Measured properties

composition	hole mobility (experimental) [cm²/(V s)]
GaAs (1.2e+16 carriers per cm³, p-type, Zn-doped, approximate, Hall, 100 K)	1100
C (film, diamond, boron-doped homoepitaxial film, highest reported, Hall, 290 K)	1860
ZnSe (purest material, drift, 300 K)	30
GaSb (F-43m, zincblende, 300 K)	800
GaSb (zincblende, drift, 300 K)	680
Mo (Hall, 298 K)	22.8
InSb (purest material available, drift, 300 K)	1250
Bi2Te3 (298 K)	500
GaAs (sheet mobility of Mg-implanted p-type layer, 2e14 cm-2 at 80 keV, annealed 700 C, Hall)	89
GeSe	30
In0.53Ga0.47As (majority carrier, 298 K)	300
InSb (intrinsic, 298 K)	850
Cu2Se (film, solution-processed film)	3.9
Si (pure, lattice-scattering limited, approximate value, 300 K)	500
Si (heavily B-diffused layer (900 C), laser melted, sheet carrier density 1.4e16 cm-2)	31
GaAs (approximate, minority holes in n-type base)	260
InP (weak doping limit, 300 K)	150
AgBr (large crystals, drift)	1.1
Cu2O (film, cubic, p-type, RF sputtered at 600 °C, Hall)	256
Ge (1.6e+15 carriers per cm³, converted to p-type by heat treatment, 1.68 ohm cm, Hall)	2440
Si (intrinsic, approximate value, 300 K)	475
ZnGeP2 (1e+10 carriers per cm³, chalcopyrite, p-type, Cu-doped, Hall, 300 K)	13
C (Fd-3m, film, 5.9e+13 carriers per cm³, diamond, B-doped highly oriented CVD film, Hall, 300 K)	165
SnS (orthorhombic, distorted NaCl, 300 K)	90
Ge (300 K)	1850
FeSi2 (film, β, epitaxial film, Hall, 300 K)	104
Mg2Ge (Fm-3m, 77 K)	1180
GaAs (1.9e+16 carriers per cm³, p-type, compensated, neutron-transmutation doped, annealed 830 C, Hall, 298 K)	337
InSb (5.8e+15 carriers per cm³, p-type, bulk of bicrystal, at 1 T, Hall, 77 K)	4600
CuIn0.7Ga0.3Se2 (film, 8.2e+18 carriers per cm³, p-type, flash evaporated on GaAs (111))	42
Si (film, 3.5e+16 carriers per cm³, p-type, Ga-doped, LPE from In, cooled 1 C/min)	226
Cu2O (film, epitaxial (110) film on MgO, 650 nm thick, 298 K)	90